Laboratory data

[measured] KCl: Grüneisen parameter = 1.3
[measured] Hf: Grüneisen parameter = 1
[measured] Zn (from measured expansion, compressibility, heat capacity, 298 K): Grüneisen parameter = 2.01
[measured] CsI: Grüneisen parameter = 2.01
[measured] C (graphite, anisotropic component, strain perpendicular to c, in the basal plane, 1000 K): Grüneisen parameter = 1.06
[measured] SiO2 (amorphous, glass, thermal Grüneisen parameter): Grüneisen parameter = 0.036
[measured] AgCl (Fm-3m, rock salt, 293 K): Grüneisen parameter = 2.081
[measured] KBr (low-temperature limit): Grüneisen parameter = 0.29
[measured] Ta (bcc): Grüneisen parameter = 1.75
[measured] O2 (C2/m, α, 8 K): Grüneisen parameter = 5.1
[measured] CaWO4 (tetragonal, Hill average of measured adiabatic single-crystal elastic constants, 293 K): Grüneisen parameter = 1.248
[measured] Ca3Al2Si3O12 (grossular (garnet)): Grüneisen parameter = 1.04
[measured] Ar (Fm-3m, fcc, average over all phonon modes): Grüneisen parameter = 2.7
[measured] Cu (ambient pressure, from expansion, sound speed and Cp, 298 K): Grüneisen parameter = 2.02
[measured] Be (hcp): Grüneisen parameter = 1.18
[measured] Au (fcc): Grüneisen parameter = 3.17